Values from experiment

Measurements on NH4H2PO4 (tetragonal, in the basal plane, 342.2 K) yield a thermal conductivity of 0.0134 W/(cm K). By experiment, one obtains for B4C (ceramic, hot-pressed, density 2.5 g/cm3, 363.2 K) a thermal conductivity of 0.285 W/(cm K). Measurements on C (Fd-3m, diamond, Type I, 298 K) yield a thermal conductivity of 9.07 W/(cm K). Measurements on In (273 K) yield a thermal conductivity of 0.88 W/(cm K). Measurements on NaF (low-temperature peak maximum of an exceptionally pure crystal) yield a thermal conductivity of 240 W/(cm K). Measurements on Au (fcc, 298 K) yield a thermal conductivity of 3.15 W/(cm K). By experiment, one obtains for GaSb (F-43m, zincblende) a thermal conductivity of 0.39 W/(cm K). Measurements on Hf (polycrystal, crystal bar containing 2% Zr, 373 K) yield a thermal conductivity of 0.22 W/(cm K). By experiment, one obtains for C (Fd-3m, diamond, type IIa, unirradiated, 320 K) a thermal conductivity of 20.3 W/(cm K). Measurements on BeO (1600 K) yield a thermal conductivity of 0.21 W/(cm K). Measurements on Si (373.2 K) yield a thermal conductivity of 1.08 W/(cm K). By experiment, one obtains for Cr (highly purified specimen, 100 K) a thermal conductivity of 1.59 W/(cm K). Measurements on CaCO3 (in the basal plane, 273 K) yield a thermal conductivity of 0.046 W/(cm K). By experiment, one obtains for Si (150 K) a thermal conductivity of 4.09 W/(cm K). Measurements on BeO (ceramic, 98% pure, 293 K) yield a thermal conductivity of 2.05 W/(cm K). By experiment, one obtains for Cu (400 K) a thermal conductivity of 3.93 W/(cm K).